[experimental] MgO (adiabatic, 1000 K): bulk modulus = 151.1 GPa
[experimental] Tl (isothermal): bulk modulus = 37.53 GPa